Laboratory data

Ge (for Bi, 923 to 1123 K) | experimental | activation energy of diffusion 2.57 eV